Measured properties

composition, source, thermal conductivity [W/(m K)]
"H2 (solid, para-hydrogen, solid at melting point, 13.803 K)", measured, 0.9
"CoSi (along [210], 700 K)", measured, 12.4
Cu (typical engineering value), measured, 380
B (300 K), measured, 27.7
ZrB2 (hexagonal), measured, 58
Pb (near room temperature), measured, 35.3
"KH2PO4 (tetragonal, 250 K)", measured, 2
Mg0.167Ni0.167Cu0.167Co0.167Zn0.167Cr0.167O, measured, 1.64
Au0.899Pt0.101 (293 K), measured, 54.5
"TaC (ceramic, pressed and sintered, 2673 K)", measured, 38
"MgTiO3 (ceramic, 1.7% porosity, 1250 K)", measured, 1.7
"Ni (polycrystal, fcc, 99.97% min purity commercial nickel, 255 K)", measured, 91
"Al2O3 (film, 1373 K)", measured, 5.86
Cd (298 K), measured, 96.6
Fe, measured, 68.2
"BiSbTe3 (film, across film plane, 50 nm thick, 298 K)", measured, 0.36